Laboratory data

Nd (P63/mmc, dhcp) by measurement -> resistivity 64 μΩ cm
Ru (P63/mmc, hcp, in the basal plane, 300 K) by measurement -> resistivity 8.35 μΩ cm